Values from experiment

FeO (nearly stoichiometric FexO, x 0.99 to 1.00) was studied experimentally, and its Néel temperature equals 187.5 K. La2CuO4 (polycrystal, oxygen-deficient La2CuO4-δ, δ unspecified; heated in air or 1 atm oxygen; onset of static internal field) was studied experimentally, and its Néel temperature equals 250 K. As measured, BaFeF4 (Cmc21) is found to have a Néel temperature of 54 K. As measured, Cu0.5Ga0.5Cr2S4 is found to have a Néel temperature of 31 K. GdB6 (Pm-3m, CaB6 type) was studied experimentally, and its Néel temperature equals 18 K. As measured, CsNiBr3 (lower of two transitions) is found to have a Néel temperature of 11.5 K. Er (to sinusoidal c-axis moment order) was studied experimentally, and its Néel temperature equals 85 K. As measured, HoFeO3 (distorted perovskite) is found to have a Néel temperature of 639 K. As measured, Nd2CuO4 (I4/mmm, T') is found to have a Néel temperature of 240 K. Fe0.6Zn0.4F2 (substrate of Fe/Ag heterostructure) was studied experimentally, and its Néel temperature equals 46.9 K. Fe0.65Al0.35 (approximate) was studied experimentally, and its Néel temperature equals 43 K. Ce2RhIn7.9Sn0.1 was studied experimentally, and its Néel temperature equals 1.8 K. NdNi2B2C (approximate magnetic ordering temperature) was studied experimentally, and its Néel temperature equals 5 K. Y0.97Er0.03 (sinusoidally modulated order along c) was studied experimentally, and its Néel temperature equals 3.25 K. YFe0.25Cr0.75O3 (powder, orthorhombic, at 50 Oe) was studied experimentally, and its Néel temperature equals 174 K. As measured, LiCrO2 (powder) is found to have a Néel temperature of 62 K. As measured, TbPO4 (I41/amd, zircon, upper of two transitions, moments along c) is found to have a Néel temperature of 2.28 K. As measured, Na2CoSiO4 is found to have a Néel temperature of 4 K. As measured, CrSBr is found to have a Néel temperature of 134 K. YBa2Cu2.64Fe0.36O6.4 (upper transition, k=[1/2,1/2,0]; reorders at lower T) was studied experimentally, and its Néel temperature equals 410 K. Sr2MnWO6 was studied experimentally, and its Néel temperature equals 10 K. Pd2MnAl was studied experimentally, and its Néel temperature equals 240 K. CrTiNdO5 (Pbam, powder) was studied experimentally, and its Néel temperature equals 20.5 K. NaFeF3 (Cmcm, polycrystal, postperovskite, canted, weak ferromagnetism; phase recovered from high pressure) was studied experimentally, and its Néel temperature equals 46 K.